Experimental results

compound, source, linear thermal expansion coefficient [10⁻⁶/K]
LaF3 (along a), experimental, 15.8
W (1273 K), experimental, 5.8
"ZnS (polycrystal, multispectral grade, vapor deposited, 773 K)", experimental, 7
CoO (298 K), experimental, 21.4
"TiO (powder, cubic, quenched from 1000 C, vacancy-containing, 293 to 333 K)", experimental, 7.6
"Al2TiO5 (along b, 293 to 1273 K)", experimental, 11.8
"Cr (film, electrodeposited from chromic acid, 293 to 673 K)", experimental, 8.4
"YBa2Cu3O7 (ceramic, 65% dense, in air, from fit to data, 298 to 500 K)", experimental, 11.36
"Os (P63/mmc, hcp, along c, 323 K)", experimental, 5.9
"B4C (ceramic, typical value)", experimental, 5.5
Mo (600 K), experimental, 5.4
"Zn(PO3)2 (amorphous, glass, below glass transition, heated at 5 K/min)", experimental, 7.3
"MoAlSi (TaSi2 type, mean up to 800 C, along c)", experimental, 10.8
"ZrP2O7 (ceramic, 563 to 1473 K)", experimental, 3.21
"Zr (P63/mmc, α, hcp (A3), Hf content below 0.01%, along c, 673 K)", experimental, 11.72
"CeO2 (Fm-3m, powder, fluorite, 298 to 1123 K)", experimental, 11.76
"SiC (F-43m, β (3C), 1273 K)", experimental, 5.8
"Al2O3 (ceramic, translucent, 0.1% MgO, under 0.5% porosity, 298 K)", experimental, 5.6
PuO2 (300 to 773 K), experimental, 9
"Ba (mean, mostly over 0-100 C)", experimental, 19
Zn, experimental, 28.2
"Lu2W3O12 (average linear, 400 to 900 K)", experimental, -6.8
"Bi2O3 (bismite, mean coefficient on heating, labelled alpha-1000; bulk linear, not along one axis)", experimental, 9.4
Rb (293 K), experimental, 91